compound	density (lab-measured) [kg/m³]
ZrSiO4 (I41/amd, zircon, 295 K)	4706
Al2O3 (R-3c, sapphire)	3975